Values from experiment

composition	melting point (measured) [K]
RbIO3	843
Np (bcc)	913
CoAl2O4 (cubic, approximate)	2235
Y	1795